Reported measurements

formula, source, Poisson's ratio
"MgO (isotropic average from single-crystal constants, 1300 K)", experimental, 0.204